Measured properties

Q: What diffusion prefactor D0 has been measured for Pd (tritium, for T, 273 to 323 K)?
A: 0.0072 cm²/s.